## Li (Im-3m, bcc, 273 K)
Experimental results
Seebeck coefficient: 10.3 μV/K

## Ni2B (290 K)
Experimental results
Seebeck coefficient: -1.6 μV/K

## Cu2S (2.2e+19 carriers per cm³, p-type, undoped, 300 K)
Experimental results
Seebeck coefficient: 267 μV/K

## Al65Cu20Ru15 (quasicrystal, 298 K)
Experimental results
Seebeck coefficient: 27 μV/K

## CeCu2Si2 (approximate, shallow maximum, 170 K)
Experimental results
Seebeck coefficient: 20 μV/K

## TaB2
Experimental results
Seebeck coefficient: -3.1 μV/K

## Pt (absolute thermopower, smoothed reference values, 1473 K)
Experimental results
Seebeck coefficient: -23.99 μV/K

## Ce2.92S4 (2e+21 carriers per cm³)
Experimental results
Seebeck coefficient: -70 μV/K

## Na (Im-3m, bcc, 293.15 K)
Experimental results
Seebeck coefficient: -4.4 μV/K

## Ti (older Pb reference scale, 80 K)
Experimental results
Seebeck coefficient: -3 μV/K

## CuCo2S4 (Fd-3m, spinel, 298 K)
Experimental results
Seebeck coefficient: 13 μV/K

## Hf (orientation average, 150 K)
Experimental results
Seebeck coefficient: 2.5 μV/K

## Cr2B
Experimental results
Seebeck coefficient: -6.9 μV/K

## Cu (300 K)
Experimental results
Seebeck coefficient: 1.94 μV/K

## PbSe (Fm-3m, polycrystal, 3e+19 carriers per cm³, rock salt, n-type, 0.2% Cl-doped)
Experimental results
Seebeck coefficient: -80 μV/K

## Bi8.9Sb30.2Te60.9 (film, 3.8e+19 carriers per cm³, annealed at 300 °C, composition as deposited)
Experimental results
Seebeck coefficient: 190.6 μV/K

## Fe (293 K)
Experimental results
Seebeck coefficient: 13.3 μV/K

## Bi2S3 (polycrystal, 2.7e+19 carriers per cm³, n-type, doped with 0.5 mol% PbBr2, 298 K)
Experimental results
Seebeck coefficient: -210.7 μV/K

## Tm (300 K)
Experimental results
Seebeck coefficient: 1.9 μV/K

## Pb0.99K0.01Te0.70Se0.25S0.05 (4.9e+19 carriers per cm³, p-type, K-doped, 298 K)
Experimental results
Seebeck coefficient: 46.997 μV/K

## Mo (273 K)
Experimental results
Seebeck coefficient: 4.71 μV/K

## Cd (100 K)
Experimental results
Seebeck coefficient: -0.05 μV/K

## Mg (older Pb reference scale, 300 K)
Experimental results
Seebeck coefficient: -1.46 μV/K

## Mo (older Pb reference scale, 200 K)
Experimental results
Seebeck coefficient: 2.5 μV/K